{"formula": "MoB2 (incongruent)", "source": "measured", "melting point [°C]": 2350}